Measured properties

Experiments find that ZnS (at 633 nm, β, r41, unclamped (low frequency)) has a Pockels coefficient of 2.1 pm/V.
Experiment gives BaTiO3 (at 632.8 nm, 4mm, r51, clamped) a Pockels coefficient of 730 pm/V.
Experiments find that LiTaO3 (at 633 nm, 3m, r13, clamped) has a Pockels coefficient of 7 pm/V.
Experiments find that GaP (at 1150 nm, cubic (-43m), r41, unclamped) has a Pockels coefficient of -1.1 pm/V.